- Mg3As2 (D5_3): unit cell (measured) a = 12.355 Å
- CaFe12O19 (P63/mmc, magnetoplumbite, stabilized with some La2O3, along a, 298 K): unit cell (measured) a = 5.877 Å
- Mg3Pb3TeP2O14 (trigonal): unit cell (measured) a = 8.407 Å, c = 5.216 Å
- KClO4 (orthorhombic): unit cell (measured) a = 8.85 Å, b = 5.65 Å, c = 7.23 Å
- Cu5FeS4 (bornite, tetragonal): unit cell (measured) a = 10.94 Å, c = 21.88 Å
- Pb3Bi2S6 (xilingolite, monoclinic, natural mineral): unit cell (measured) a = 13.511 Å
- Gd1.85Ce0.15CuO4 (I4/mmm, T', slightly oxygen deficient (O4-y)): unit cell (measured) a = 3.901 Å, c = 11.84 Å
- DyCd6 (Im-3, powder, cubic cell fit, weak monoclinic distortion neglected, 25 K): unit cell (measured) a = 15.38 Å
- Sm (P63/mmc, β (hcp), high-temperature phase, above 734 C): unit cell (measured) a = 3.663 Å, c = 5.845 Å
- HgBa2Ca2Cu3O8 (tetragonal, 1223): unit cell (measured) a = 3.86 Å
- Nd1.85Ba1.15Cu3O7 (orthorhombic Nd123 solid solution, as-grown, oxygen content nominal): unit cell (measured) b = 3.864 Å
- Cu26V2As6S32 (P-43n, colusite): unit cell (measured) a = 10.62 Å
- As2S3 (monoclinic): unit cell (measured) a = 11.46 Å, b = 9.57 Å, c = 4.22 Å
- La2CuO4 (orthorhombic, vacuum annealed 250 C, oxygen-deficient, 10 K): unit cell (measured) a = 5.334 Å
- GaPO4 (F-43m, high-cristobalite, high-temperature form): unit cell (measured) a = 7.148 Å
- Bi2Sr2CaCu2O8 (2212): unit cell (measured) c = 30.9 Å
- C (hexagonal): unit cell (measured) a = 2.46 Å, c = 6.7 Å
- NdSF (P4/nmm, powder, PbFCl type): unit cell (measured) c = 6.85 Å
- Cu2O(SeO3) (form II): unit cell (measured) a = 6.987 Å, b = 5.953 Å, c = 8.429 Å
- Na3MgB5O10: unit cell (measured) a = 7.838 Å, b = 12.288 Å, c = 18.18 Å
- PrVO3 (orthorhombic): unit cell (measured) a = 5.477 Å, b = 5.545 Å, c = 7.759 Å
- MgY9Si5BO26 (P63/m, apatite): unit cell (measured) a = 9.18 Å, c = 6.73 Å
- TiSi: unit cell (measured) c = 5.013 Å
- LiCu0.5Ti1.5O4 (spinel): unit cell (measured) a = 8.39 Å